Measured properties

| composition | magnetic order, experimental |
|---|---|
| MnO (NaCl type) | antiferromagnetic |
| FeF2 (tetragonal) | antiferromagnetic |
| Ho2PdSi3 (P6/mmm, AlB2-derived hexagonal, 1.6 K) | antiferromagnetic |
| TmFe2H3.5 (fanned) | ferrimagnetic |
| NiO (NaCl structure, type II) | antiferromagnetic |
| Au2MnIn | ferromagnetic |
| EuTe (film, epitaxial MBE film on Si(100), 5000 Oe in plane) | antiferromagnetic |
| MoF3 | antiferromagnetic |
| CrAs (Pnma, spiral) | antiferromagnetic |
| GdMn2H4.3 (rhombohedral) | antiferromagnetic |
| EuCu2P2 (I4/mmm, ThCr2Si2 type, about 13% Cu-deficient sample, for Eu) | ferromagnetic |
| NpPd3 (Pm-3m, AuCu3 type) | antiferromagnetic |
| Pr0.73Fe4Sb12 (Im-3, filled skutterudite) | antiferromagnetic |
| Sr3Ir2O7 (collinear, moments along c) | antiferromagnetic |
| ErBa2Cu3O7 (Er sublattice) | antiferromagnetic |
| UHg2 | antiferromagnetic |